Laboratory data

By experiment, one obtains for CaBe2P2O8 (P21/c, hurlbutite, Ca-O3, for Ca-O) a bond length of 2.5 Å.

By experiment, one obtains for ZnGeO3 (R-3, ilmenite type, high-pressure phase, for Zn-O) a bond length of 2 Å.

Measurements on NiAs2 (Pnnm, h, marcasite type, for As-As, 298 K) yield a bond length of 2.5 Å.

Measurements on Pr1.7Ba1.3Cu3O7 (Pr to O in adjacent CuO2 layer, oxygenated, approximate, for Pr-O) yield a bond length of 2.5 Å.

By experiment, one obtains for Ca3Fe2Si3O12 (Ia-3d, andradite (garnet), octahedral site, for Fe-O) a bond length of 2 Å.

Measurements on Se (P21/c, δ monoclinic (Se8 rings), average, for Se-Se) yield a bond length of 2.3 Å.

By experiment, one obtains for ThPt4Ge12 (Im-3, filled skutterudite, for Pt-Ge) a bond length of 2.5 Å.

By experiment, one obtains for LiBH4 (powder, shortest B-H bond, deuterated 7Li11BD4 sample, no libration correction, for B-H, 3.5 K) a bond length of 1.2 Å.

By experiment, one obtains for NH4HF2 (Pmna, F(2)-H-F(2) across hydrogen bond, for F-F) a bond length of 2.3 Å.

Measurements on FeCr2O4 (chromite, mean over octahedral site, for Cr-O) yield a bond length of 2 Å.

By experiment, one obtains for Ce2Mg3(NO3)12(H2O)24 (approximate, twelve nearest oxygen neighbours, for Ce-O) a bond length of 2.6 Å.

By experiment, one obtains for Ca (β, bcc, for Ca-Ca, 773 K) a bond length of 3.9 Å.

By experiment, one obtains for Zr(SO4)2(H2O) (P-1, γ, Zr to water oxygen, for Zr-O) a bond length of 2.2 Å.

By experiment, one obtains for BiF3 (Pnma, YF3 type, average over 8 neighbours, for Bi-F) a bond length of 2.4 Å.

Measurements on Tb (cph, for Tb-Tb) yield a bond length of 3.5 Å.

Measurements on Cd (hcp, for Cd-Cd) yield a bond length of 3 Å.